Laboratory data

Researchers measured PbS (4f7/2, for Pb) and found that its core-level binding energy is 137.5 eV.
When Ba (3d5/2, for Ba) is measured, the core-level binding energy is 779.3 eV.
When CdCl2 (4d, approximate, for Cd) is measured, the core-level binding energy is 10 eV.
Researchers measured KF (2p, relative to vacuum level, for K) and found that its core-level binding energy is 297.3 eV.